[measured] TaC0.58 (γ, fcc): unit cell = a = 4.42 Å
[measured] Na2ZnSiO4 (monoclinic cell, Pa setting): unit cell = a = 8.75 Å, b = 5.48 Å, c = 5.33 Å
[measured] Sr(Ca0.33Sb0.67)O3 (Fm-3m, (NH4)3FeF6 structure, ordered perovskite): unit cell = a = 8.17 Å
[measured] ThOF2 (P63/mmc, LaF3 type (tysonite)): unit cell = a = 4.05 Å, c = 7.3 Å
[measured] Mo2C (P63/mmc, β, hexagonal L'3): unit cell = a = 3 Å, c = 4.73 Å
[measured] WF6 (powder, orthorhombic, low-temperature form): unit cell = a = 9.68 Å, b = 8.81 Å, c = 5.09 Å
[measured] HgGa2Te4 (F-43m, α): unit cell = a = 6 Å
[measured] Ta (powder, bcc, from highest-angle line (321), not extrapolated): unit cell = a = 3.3 Å
[measured] FeTe2O5Br: unit cell = a = 13.35 Å, b = 6.59 Å, c = 14.24 Å
[measured] AgLa3GeS7 (hexagonal): unit cell = c = 5.85 Å
[measured] Yb2.75C60 (simple orthorhombic): unit cell = a = 27.87 Å, b = 27.98 Å, c = 27.87 Å
[measured] AgP2 (monoclinic): unit cell = a = 6.22 Å, b = 5.06 Å, c = 7.8 Å
[measured] RhS2 (Pa-3, C2 (pyrite type)): unit cell = a = 5.57 Å
[measured] FePuC2 (cubic): unit cell = a = 10.11 Å
[measured] CaZr1.30Ti1.70O7 (zirconolite): unit cell = a = 12.45 Å, b = 7.29 Å, c = 11.49 Å
[measured] La0.8Sr0.2Ga0.8Mg0.15Fe0.05O3 (Pm-3m, powder, cubic perovskite, oxygen-deficient (O3-delta), nominal composition, sintered at 1450 C, impurity phases present): unit cell = a = 3.92 Å
[measured] YBa2Cu3O7 (film, oxygen content 7-δ, δ not stated; unirradiated epitaxial film): unit cell = c = 11.69 Å
[measured] Dy (hcp): unit cell = a = 3.59 Å
[measured] Lu (P63/mmc, hcp, 297 K): unit cell = a = 3.51 Å, c = 5.55 Å
[measured] DyH0.20 (675 K): unit cell = a = 3.63 Å, c = 5.73 Å
[measured] Zn2GeO4 (R-3): unit cell = a = 14.19 Å, c = 9.46 Å
[measured] CrCl3 (DO4): unit cell = a = 5.99 Å, c = 17.38 Å
[measured] Pb (Fm-3m, fcc, 298 K): unit cell = a = 4.9 Å
[measured] Ti5Re2Ir3 (Pm-3m, CsCl type): unit cell = a = 3.1 Å
[measured] PbTeO3 (tetragonal): unit cell = c = 11.95 Å
[measured] Hf5Sn3 (P63/mcm, Mn5Si3 type): unit cell = a = 8.39 Å
[measured] Lu2Fe17 (300 K): unit cell = a = 8.39 Å, c = 8.29 Å
[measured] GeSe: unit cell = b = 3.83 Å
[measured] La3F3Si3O9 (P-62c, bastnaesite-related): unit cell = a = 7.08 Å, c = 10.89 Å
[measured] Na2Ca2Al6Si9O30(H2O)8 (mesolite, orthorhombic): unit cell = a = 18.43 Å, b = 56.45 Å, c = 6.55 Å
[measured] BaRu4As12 (Im-3, filled skutterudite): unit cell = a = 8.56 Å
[measured] Ca2Ti2O6 (pyrochlore): unit cell = a = 9.95 Å